{"formula": "ZnTe (ZnTe-II, to ZnTe-III, metallic, 298 K)", "source": "measured", "transition pressure [GPa]": 12}
{"formula": "SnO (P4/nmm, litharge, to orthorhombic distortion, 298 K)", "source": "measured", "transition pressure [GPa]": 2.5}
{"formula": "TlS (polycrystal, distorted alpha-NaFeO2 type, to CsCl type (TlS IV))", "source": "measured", "transition pressure [GPa]": 25}
{"formula": "H2O (ice, ice to symmetric hydrogen-bond structure)", "source": "measured", "transition pressure [GPa]": 60}
{"formula": "O2 (Fmmm, δ, to ε (O8 clusters), approximate)", "source": "measured", "transition pressure [GPa]": 8}
{"formula": "GaN (P63mc, wurtzite, to rock-salt structure)", "source": "measured", "transition pressure [GPa]": 47}
{"formula": "CuWO4 (triclinic distorted wolframite, to monoclinic wolframite P2/c, approximate)", "source": "measured", "transition pressure [GPa]": 9}
{"formula": "FeO (Fm-3m, rocksalt (B1), to rhombohedral R-3m, approximate)", "source": "measured", "transition pressure [GPa]": 16}
{"formula": "TlNO3 (I, to phase II, 442.4 K)", "source": "measured", "transition pressure [GPa]": 0.2942}
{"formula": "YH3 (hcp, to fcc)", "source": "measured", "transition pressure [GPa]": 11}
{"formula": "Si (to Si-VI, 300 K)", "source": "measured", "transition pressure [GPa]": 38}
{"formula": "Rb (to Rb-VIII, 300 K)", "source": "measured", "transition pressure [GPa]": 220}